Measured properties

Task: give the experimental result for MgB2O4(H2O)3 (P42, at 589 nm, pinnoite, least principal value).
Answer: refractive index 1.565